By experiment, one obtains for Ni ((111) face, binding energy relative to free H atom, for H) a heat of adsorption of 2.7 eV.
By experiment, one obtains for Cu (polycrystal, approximate, isosteric, sintered copper, extrapolated to zero coverage, for He, 10 K) a heat of adsorption of 0.0138 eV.
Measurements on W ((110) face, single adatom binding energy, derived from desorption field relative to W adatom, for Pt) yield a heat of adsorption of 5.6 eV.
By experiment, one obtains for Ni (for C2H4) a heat of adsorption of 2.5 eV.